[lab-measured] CuKPO4: monoclinic angle β = 92.13 °
[lab-measured] InCl3: monoclinic angle β = 111 °
[lab-measured] K0.49Na0.49Li0.02Nb0.98Bi0.02O3 (ceramic, perovskite, monoclinic cell): monoclinic angle β = 90.31 °
[lab-measured] Ca2B6O11(H2O)13 (inyoite): monoclinic angle β = 114 °
[lab-measured] NaGaGe3Se8 (monoclinic): monoclinic angle β = 101.75 °
[lab-measured] NaZn2(OH)(MoO4)2(H2O) (297 K): monoclinic angle β = 115.8 °
[lab-measured] Fe3Fe2Al(Si3AlO10)(OH)8 (chamosite): monoclinic angle β = 97.43 °
[lab-measured] Al13Co4 (monoclinic): monoclinic angle β = 107.9 °
[lab-measured] Ca0.304Gd0.044Cd0.174U0.116Ce0.362PO4 (ceramic, monazite, nominal composition): monoclinic angle β = 103.6 °
[lab-measured] Ga4SnS7 (monoclinic): monoclinic angle β = 106.56 °
[lab-measured] CuO (tenorite): monoclinic angle β = 99.54 °
[lab-measured] Al6(AsO4)3(OH)9(H2O)13 (penberthycroftite, monoclinic, 100 K): monoclinic angle β = 94.19 °